Measured properties

According to lab measurements, Ba2.62Pb1.38Sb4S10 (congruent) has a melting point of 749 °C.

In the laboratory, TaC shows a melting point of 3825 °C.